Laboratory data

When VO2 (M2 monoclinic, short V-V distance in dimerised chain, for V-V) is measured, the bond length is 2.54 Å.
Researchers measured UB2 (P6/mmm, AlB2 type, for U-B) and found that its bond length is 2.69 Å.